Reported measurements

FeO (Fm-3m, polycrystal, rock salt) was studied experimentally, and its transverse speed of sound equals 3.06 km/s.